Measured properties

Fe (α and δ, dilute solution, for S, 1023 to 1723 K) | experimental | diffusion prefactor D0 1.4 cm²/s